Experimental results

composition & method & unit cell \\
\hline
Al2Au (specimen composition Al1.95Au, 287 K) & experiment & a = 5.996 Å \\
Sr6Y1.07Al0.93(BO3)6 (powder, hexagonal axes, flash synthesis) & experiment & a = 12.194 Å, c = 9.102 Å \\
NaEu(WO4)2 (I41/a, scheelite) & experiment & a = 5.253 Å, c = 11.407 Å \\
Ni3Sn4 (Ni3Sn4 type) & experiment & c = 5.22 Å \\
Ni0.62Al0.33Fe0.05 (P4/mmm, L1_0 martensite, face-centred tetragonal cell, in as-cast two-phase alloy) & experiment & a = 3.77 Å, c = 3.27 Å \\
TiB & experiment & a = 6.12 Å, b = 3.06 Å, c = 4.56 Å \\
BaBi4Ti4O15 (I4/mmm, Aurivillius, tetragonal) & experiment & a = 3.864 Å, c = 41.76 Å \\
CrB (orthorhombic) & experiment & c = 2.932 Å \\
USn3 & experiment & a = 4.609 Å \\
Tl2VF5(H2O) (K2PtCl6 type) & experiment & a = 8.45 Å \\
HfAl (CrB type (Bf)) & experiment & a = 3.25 Å, b = 10.83 Å, c = 4.28 Å \\
AgMnF3 (Pm-3m, cubic perovskite) & experiment & a = 4.03 Å \\
ZnEr6Si2S14 (hexagonal) & experiment & a = 9.71 Å, c = 5.59 Å \\
ZnS (R3m, matraite (3R), natural mineral, about 5 wt% Fe) & experiment & a = 3.8 Å, c = 9.4 Å \\
ZnPdF6 (R-3, LiSbF6 type) & experiment & a = 4.95 Å, c = 13.69 Å \\
SmInAu (P-62m, powder, Fe2P type) & experiment & a = 7.716 Å \\
Cu2SiS3 (monoclinic) & experiment & b = 11.225 Å \\
CsPuF6 (R-3, KOsF6 type, hexagonal axes) & experiment & a = 8.006 Å, c = 8.37 Å \\
HoMnO3 (orthorhombic perovskite) & experiment & a = 5.248 Å, b = 5.839 Å, c = 7.356 Å \\
Ca2P2O7 (α) & experiment & a = 12.66 Å, b = 8.543 Å, c = 5.315 Å \\
Na3H(PO3)4 & experiment & a = 11.32 Å, b = 9.95 Å, c = 8.73 Å \\
W5Si3 (T1 tetragonal) & experiment & a = 9.605 Å, c = 4.964 Å \\
Zn3(PO4)2 (high-temperature monoclinic) & experiment & a = 5.074 Å, b = 8.469 Å, c = 8.766 Å \\
Yb4(P4O12)3 (I-43d, cubic, Al4(P4O12)3 type) & experiment & a = 14.66 Å \\
Th (β, cI2, above 1400 °C) & experiment & a = 4.11 Å \\
Mo2N (cubic B1, Mo-rich end of homogeneity range) & experiment & a = 4.165 Å \\
Pt(NH3)4CuCl4 (Becton's salt) & experiment & a = 7.687 Å, b = 7.941 Å, c = 8.057 Å \\
La4Ge3S12 (rhombohedral, hexagonal axes) & experiment & a = 19.4 Å, c = 8.1 Å \\
V26Fe44Si30 (P41212, D) & experiment & a = 8.833 Å, c = 8.646 Å \\
Al6Si2O13 (mullite (3:2)) & experiment & a = 7.557 Å, b = 7.688 Å, c = 2.884 Å \\
Ba2Ce2NaFeTi2Si8O26(OH)(H2O) (joaquinite-(Ce)) & experiment & a = 10.52 Å, b = 9.69 Å, c = 11.83 Å \\
La0.88Sr0.12MnO3 (powder, orthorhombic perovskite, setting printed as Pcmn, 298 K) & experiment & a = 5.509 Å, b = 5.543 Å, c = 7.794 Å \\